{"formula": "Pd (273 to 373 K)", "source": "experimental", "thermal conductivity [W/(m K)]": 71}
{"formula": "Bi2Te3 (lattice part, approximate maximum value, in the basal plane, 10 K)", "source": "experimental", "thermal conductivity [W/(m K)]": 60}